Values from experiment

## Au (Fm-3m, fcc, for Au)
Experimental results
activation energy of diffusion: 41.7 kcal/mol

## Ag (for Zn)
Experimental results
activation energy of diffusion: 42 kcal/mol

## TiO2 (extrinsic, in air, for Ti, 1173 to 1573 K)
Experimental results
activation energy of diffusion: 61.4 kcal/mol

## Ag0.72Cd0.28 (tracer diffusion in homogeneous alloy; percentages taken as atomic, for Ag, 778 to 1013 K)
Experimental results
activation energy of diffusion: 37.3 kcal/mol